Experiment gives PtBiTe (Pa-3, maslovite, pyrite type) a unit cell of a = 6.69 Å.

Experiments find that TbB66 (cubic) has a unit cell of a = 23.43 Å.

Experiment gives KNCS (I4/mcm, II, tetragonal, 413 K) a unit cell of a = 6.7 Å, c = 7.73 Å.

Experiments find that Gd2Zr2O7 (cubic) has a unit cell of a = 5.26 Å.

Experiments find that Na2B4O5(OH)4(H2O)2.667 (R32, tincalconite, 291 K) has a unit cell of a = 11.14 Å, c = 21.21 Å.

Experiments find that LaScO3 (film, epitaxial film) has a unit cell of c = 8.06 Å.

Experiments find that SiO2 (coesite, B,Al-doped, about 73 ppmw B and 116 ppmw Al, 298 K) has a unit cell of a = 7.14 Å, b = 12.37 Å, c = 7.18 Å.

Experiments find that Tm6Co7Ga21 (Ho6Co7Ga21 type) has a unit cell of a = 16.61 Å, c = 4.11 Å.

Experiment gives Na0.5K0.5Ca5.5Ba3.5(SO4)3(H2O)Si11Al9O41(OH)2 (P-62m, wenkite) a unit cell of a = 13.51 Å, c = 7.46 Å.

Experiments find that Nd2Co7B3 (P6/mmm, 298 K) has a unit cell of c = 12.78 Å.

Experiment gives Ru2Sn3 (P-4c2, tetragonal Ru2Sn3 type, 298 K) a unit cell of c = 9.92 Å.

Experiments find that Fe1.8Mn1.2O4 (Fd-3m, spinel) has a unit cell of a = 8.49 Å.

Experiments find that CeNiB4 (I4/mmm, 298 K) has a unit cell of a = 7.63 Å, c = 8.6 Å.

Experiment gives Na2B4O5(OH)4(H2O)2.667 (R32, tincalconite) a unit cell of a = 11.09 Å, c = 21.07 Å.

Experiment gives BaTiO3 (orthorhombic, just below the 4 C transition, pseudocubic cell, 277 K) a unit cell of b = 3.99 Å.

Experiment gives Se3S5 (gamma-sulfur type, monoclinic, mainly the 1,2,3-isomer) a unit cell of a = 8.55 Å, b = 13.34 Å, c = 9.34 Å.

Experiment gives CaTiO3 (orthorhombic perovskite, Pcmm axis setting, phase below 600 C) a unit cell of a = 5.37 Å, b = 7.64 Å, c = 5.44 Å.

Experiment gives Bi (R-3m, rhombohedral, 298 K) a unit cell of a = 4.55 Å, c = 11.86 Å.

Experiments find that FeTiH0.94 (β1 (orthorhombic)) has a unit cell of a = 2.95 Å, b = 4.54 Å, c = 4.38 Å.

Experiments find that PbN2S2(NH3) (monoclinic) has a unit cell of c = 6.1 Å.

Experiment gives Ti (P63/mmc, hcp) a unit cell of a = 2.95 Å, c = 4.68 Å.

Experiments find that PrAuSn (P63/mmc, powder, CaIn2 type) has a unit cell of a = 4.71 Å, c = 7.64 Å.

Experiments find that SiC (hexagonal) has a unit cell of a = 3.07 Å, c = 15.12 Å.

Experiments find that Sn7(OH)12(SO4)2 (orthorhombic) has a unit cell of a = 12.47 Å, b = 12.65 Å, c = 12.68 Å.

Experiments find that Sb2Te3 (hexagonal) has a unit cell of a = 4.24 Å.

Experiment gives Li1.4Ni0.3Mn0.7O2.4 (R-3m, powder, α-NaFeO2 type, indexed on hexagonal α-NaFeO2 cell, weak superlattice peaks ignored) a unit cell of a = 2.87 Å, c = 14.27 Å.

Experiments find that EuCl3(H2O)6 (298 K) has a unit cell of a = 9.68 Å.

Experiment gives Ga2O3 (Fd-3m, γ, defect spinel) a unit cell of a = 8.23 Å.

Experiment gives Zr4Al3 (P-6, Zr4Al3 type) a unit cell of a = 5.43 Å, c = 5.39 Å.

Experiments find that BaSnO3 (Pm-3m, cubic perovskite, La-doped) has a unit cell of a = 4.12 Å.

Experiments find that YbSe (Fm-3m, film, rock salt) has a unit cell of a = 5.93 Å.

Experiment gives CrH (Fm-3m, B1) a unit cell of a = 3.86 Å.